Reported measurements

formula, source, formation enthalpy [kJ/mol]
MnO2, lab-measured, -518.9
Cs2SO4 (298 K), lab-measured, -1443
WO3 (298 K), lab-measured, -818
"NH2OH (orthorhombic, 298 K)", lab-measured, -115
"LaAl2 (Fd-3m, MgCu2 type (C15), 298 K)", lab-measured, -150
"Mg3Al2Si3O12 (pyrope, 298 K)", lab-measured, -6292
AgCN (298 K), lab-measured, 145
"MnSO4(H2O)1 (monoclinic, 298 K)", lab-measured, -1377
"PH4I (tetragonal, 298 K)", lab-measured, -69.9
"Ni0.1Pt0.9 (solid solution from solid elements, 298 K)", lab-measured, -3.2
"RuS2 (Pa-3, pyrite type, 298 K)", lab-measured, -205.8
CsClO3 (298.15 K), lab-measured, -411.7
"MgS (Fm-3m, NaCl type (B1), 298 K)", lab-measured, -350
Na3Hg2 (298 K), lab-measured, -96
Ni2Si, lab-measured, -148.6
ZrCl2 (298.15 K), lab-measured, -502
V5Si3 (298 K), lab-measured, -420
NaClO4, lab-measured, -378
ZrH2 (298 K), lab-measured, -166.1
BN (298 K), lab-measured, -248.3
"ZnTe (cubic, 298 K)", lab-measured, -119.2
FeS (298 K), lab-measured, -100.5
"MgSiO3 (Pbcn, 298 K)", lab-measured, -1544
NiO (298 K), lab-measured, -244.5